Measured properties

In the laboratory, NbC (cubic) shows a microindentation hardness of 2400 kgf/mm².